CeTi2O6
Band gap: 2.7 eV

barium bismuth titanate (BaBi4Ti4O15)
Band gap: 3.3 eV

potassium hexatitanate (K2Ti6O13)
Band gap: 3.5 eV

TiNi2Al
Band gap: 0 eV